Barium titanium sulfide is characterized by an energy gap of around 0.3 eV.

The accepted value for the energy gap of BaZnSnS4 is 3.25 eV.